Reported measurements

- Na2SO4(H2O)10: melting point (measured) 306 K
- Na3Hg2 (incongruent): melting point (measured) 396.2 K
- H2 (solid, triple point, normal ortho-para composition): melting point (measured) 13.96 K
- Al2O3 (alpha (corundum)): melting point (measured) 2324 K
- Pu (ε, bcc): melting point (measured) 914 K
- H2 (solid): melting point (measured) 14.2 K
- ReF6 (I): melting point (measured) 291.8 K
- Ni3Al (Pm-3m, L12): melting point (measured) 1658 K
- KTeCl3: melting point (measured) 781 K
- BeO: melting point (measured) 2800 K
- KCN (I): melting point (measured) 908 K
- Cr23C6 (incongruent (peritectic)): melting point (measured) 1793 K